Values from experiment

| formula | formation enthalpy [kJ/mol], measured |
|---|---|
| Co(IO3)2(H2O)2 (298.15 K) | -1109 |
| MgSe (Fm-3m, rocksalt, 298 K) | -272.3 |